Reported measurements

| formula | Néel temperature [°C], lab-measured |
|---|---|
| Fe2O3 (hematite, approximate) | 680 |
| Cr0.944Fe0.051Mn0.005 (Cr-5.5%Fe-0.5%Mn) | 50 |
| FeO(OH) (Pnma, goethite (α)) | 120 |
| Fe2O3 (α, approximate) | 680 |
| BiFeO3 | 340 |